SiO2 (low quartz, 296 K) | experimental | Poisson's ratio 0.084
Pt (quasi-isotropic, 298 K) | experimental | Poisson's ratio 0.3961
Pt64Ni16P20 (amorphous) | experimental | Poisson's ratio 0.42
MgO (Fm-3m, rock salt, 293 K) | experimental | Poisson's ratio 0.18